Measured properties

Experiment gives BaBi4Ti4O15 a ferroelectric Curie temperature of 663 K.

Experiment gives GeTe (R3m, α, rhombohedral, approximate, to cubic β phase) a ferroelectric Curie temperature of 700 K.